Values from experiment

In the laboratory, Bi2ZnB2O7 (d31) shows a second-harmonic coefficient of 0.911 pm/V.
In the laboratory, KNbO3 (at 1064 nm, d33) shows a second-harmonic coefficient of -19.58 pm/V.
In the laboratory, KNbO3 (at 1064 nm, orthorhombic, d32) shows a second-harmonic coefficient of 11.34 pm/V.
According to lab measurements, SiO2 (at 1064 nm, α-quartz, d14) has a second-harmonic coefficient of 0.0029 pm/V.
According to lab measurements, LiNbO3 (at 1064 nm, d31, relative to quartz d11 = 0.3 pm/V) has a second-harmonic coefficient of 4.6 pm/V.
In the laboratory, SiO2 (quartz, d11, reference value used for calibration) shows a second-harmonic coefficient of 0.3 pm/V.
According to lab measurements, Ba2NaNb5O15 (at 1064.2 nm, d31, relative to d11 of quartz) has a second-harmonic coefficient of 12 pm/V.
According to lab measurements, LiTaO3 (at 1064 nm, d33) has a second-harmonic coefficient of 13.8 pm/V.
According to lab measurements, KNbO3 (at 852 nm, d33) has a second-harmonic coefficient of 22.3 pm/V.
In the laboratory, SiO2 (at 532 nm, α-quartz, d14) shows a second-harmonic coefficient of 0.009 pm/V.
In the laboratory, CdSe (at 10600 nm, d31) shows a second-harmonic coefficient of -18 pm/V.
In the laboratory, GdCa4O(BO3)3 (at 1064.2 nm, d12) shows a second-harmonic coefficient of 0.31 pm/V.
In the laboratory, AgGa0.6In0.4Se2 (chalcopyrite, d36, approximate, fundamental 9-10 um) shows a second-harmonic coefficient of 40 pm/V.
In the laboratory, Li2SO4(H2O) (monoclinic, point group 2, d34) shows a second-harmonic coefficient of 0.23 pm/V.
In the laboratory, Gd2(MoO4)3 (at 1064 nm, d33, mm2 phase) shows a second-harmonic coefficient of -0.044 pm/V.
According to lab measurements, LiB3O5 (d32 = d24) has a second-harmonic coefficient of 0.85 pm/V.
In the laboratory, LiNbO3 (at 1060 nm, d32) shows a second-harmonic coefficient of -5.5 pm/V.
In the laboratory, BaB2O4 (β, d22) shows a second-harmonic coefficient of 2.16 pm/V.
In the laboratory, RbTiOPO4 (orthorhombic, d31) shows a second-harmonic coefficient of 3.3 pm/V.
In the laboratory, AgGaS2 (chalcopyrite, d36) shows a second-harmonic coefficient of 12 pm/V.
According to lab measurements, RbTiOAsO4 (mm2, d15, fundamental 1064 nm where available) has a second-harmonic coefficient of 2.2 pm/V.
In the laboratory, ZnO (at 1060 nm, d15 (xxz)) shows a second-harmonic coefficient of 2.3 pm/V.
In the laboratory, LiTaO3 (d33, for mid-IR use) shows a second-harmonic coefficient of 10.7 pm/V.
According to lab measurements, RbTiOAsO4 (mm2, d32, fundamental 1064 nm where available) has a second-harmonic coefficient of 3.9 pm/V.
According to lab measurements, BaTiO3 (tetragonal (4mm), d33, fundamental 1064 nm where available) has a second-harmonic coefficient of -5.5 pm/V.
According to lab measurements, NH4H2PO4 (at 1058 nm, d14) has a second-harmonic coefficient of 0.4 pm/V.
In the laboratory, KB5O8(H2O)4 (at 500 nm, orthorhombic, d33) shows a second-harmonic coefficient of 0.05 pm/V.
According to lab measurements, ZnGeP2 (at 10600 nm, d25) has a second-harmonic coefficient of 69 pm/V.
In the laboratory, Ag3AsS3 (at 1150 nm, proustite, d31) shows a second-harmonic coefficient of 15 pm/V.
In the laboratory, HgS (at 10600 nm, cinnabar, d11) shows a second-harmonic coefficient of 62.8 pm/V.
According to lab measurements, GaP (at 3390 nm, chi(2)xyz, equal to 2 d14) has a second-harmonic coefficient of 70 pm/V.
According to lab measurements, LiIO3 (at 1084.5 nm, d31, relative to KDP d36) has a second-harmonic coefficient of -4.5 pm/V.